Task: give the experimental result for Fe.
Answer: magnetic anisotropy constant 0.05 MJ/m³

Task: give the experimental result for CoFe2O4 (Fd-3m, spinel, K1, 298 K).
Answer: magnetic anisotropy constant 0.38 MJ/m³

Q: What magnetic anisotropy constant has been measured for Co (Fm-3m, film, fcc, 298 K)?
A: -0.057 MJ/m³.

Q: What magnetic anisotropy constant has been measured for Co0.9Ni0.1 (P63/mmc, hcp, K1 (Ku1), minor fcc phase present)?
A: 0.35 MJ/m³.